Laboratory data

[measured] Tl2Ba2Ca2Cu3O10 (polycrystal): superconducting temperature = 129 K
[measured] IrSiY (C37 (Co2Si type)): superconducting temperature = 2.7 K
[measured] Bi2Sr2Ca2Cu3O10 (optimally doped with excess oxygen): superconducting temperature = 110 K
[measured] MoC0.74 (Fm-3m, α-MoC1-x, NaCl-B1 type, splat cooled, about 42.5 at.% C): superconducting temperature = 14.3 K
[measured] RhSi3Th (tI10): superconducting temperature = 1.76 K
[measured] CuBa2Ca2Cu3O8 (Cu-1223, maximum achieved, oxygen excess delta): superconducting temperature = 120 K
[measured] Tl2Ba2CuO6: superconducting temperature = 75 K
[measured] PbMo6S8 (film, Chevrel, sputtered, annealed in Pb vapour, nominal composition): superconducting temperature = 13.3 K
[measured] Y0.8Ca0.2Ba2Cu2.8Co0.2O7 (polycrystal, onset; oxygen content not determined, nominal O7-d, annealed in O2): superconducting temperature = 88.6 K
[measured] SiZr3 (PTi3 type): superconducting temperature = 0.5 K
[measured] Bi0.26Tl0.74 (L1_2, possibly ordered): superconducting temperature = 4.15 K
[measured] Nb3Ir (Pm-3n, A15, highest reported at stoichiometric composition): superconducting temperature = 1.7 K
[measured] Ga0.7Pt0.3 (Fm-3m, C1): superconducting temperature = 2.9 K
[measured] YIr2 (Fd-3m, C15): superconducting temperature = 2.1 K
[measured] La0.87Sr0.13OFeAs: superconducting temperature = 25.6 K
[measured] Ba0.63K0.37BiO3 (optimally doped): superconducting temperature = 32 K
[measured] RuSr2GdCu2O8 (Ru-1212, approximate; oxygen-deficient (O8-delta), depends strongly on synthesis): superconducting temperature = 35 K
[measured] AuBa2Ca3Cu4O11 (orthorhombic): superconducting temperature = 99 K
[measured] YBa2Cu3O7 (film, thick film): superconducting temperature = 93 K
[measured] HgMg3 (P63/mmc, AsNa3 type): superconducting temperature = 0.17 K
[measured] Cr3Ir (stoichiometric): superconducting temperature = 0.16 K
[measured] La1.84Sr0.16CuO4 (tetragonal T-phase, maximum reported Tc): superconducting temperature = 38 K
[measured] TeY: superconducting temperature = 1.02 K
[measured] Ni0.3Th0.7: superconducting temperature = 1.98 K
[measured] Ti0.70V0.30 (cubic): superconducting temperature = 6.14 K
[measured] Mo2C (possibly carbon-deficient): superconducting temperature = 2.78 K
[measured] Sr0.9La0.1Cu0.99Ni0.01O2 (infinite-layer): superconducting temperature = 32 K
[measured] YbRh1.4Sn4.6 (phase I, simple cubic): superconducting temperature = 8.6 K
[measured] Y0.999Gd0.001Ba2Cu3O6.77 (powder, slowly cooled from 650 C): superconducting temperature = 61 K
[measured] Mo (Im-3m, A2): superconducting temperature = 0.915 K
[measured] KFe2As2: superconducting temperature = 3.5 K
[measured] Mo6Se5Br3 (hP15 (PbMo6S8 type)): superconducting temperature = 7.1 K